Values from experiment

Researchers measured MgCr2O4 (spinel) and found that its melting point is 2250 °C. When (NH2)2SO2 (orthorhombic) is measured, the melting point is 93 °C. When Li2O is measured, the melting point is 1450 °C. Researchers measured MgFe2O4 (magnesioferrite) and found that its melting point is 1770 °C.